Experimental results

[measured] NaI (298 K): formation enthalpy = -68 kcal/mol
[measured] CaSO4(H2O)2 (298 K): formation enthalpy = -479.33 kcal/mol
[measured] PbTe (Fm-3m, NaCl type, 298 K): formation enthalpy = -16.5 kcal/mol
[measured] CoP3 (298 K): formation enthalpy = -69 kcal/mol
[measured] CrCl2(H2O)2 (light green form, 298 K): formation enthalpy = -237.1 kcal/mol
[measured] Pd(OH)2 (precipitated, 298 K): formation enthalpy = -89 kcal/mol
[measured] NiCO3 (298 K): formation enthalpy = -162.5 kcal/mol
[measured] TlBr3(H2O)4 (298 K): formation enthalpy = -334.6 kcal/mol
[measured] Al2Si2O5(OH)4 (dickite, 298 K): formation enthalpy = -983.5 kcal/mol
[measured] K2S5O6(H2O)1.5 (298 K): formation enthalpy = -515.4 kcal/mol
[measured] AgCl (298 K): formation enthalpy = -30.15 kcal/mol
[measured] Ce2S3 (cubic, 298 K): formation enthalpy = -284 kcal/mol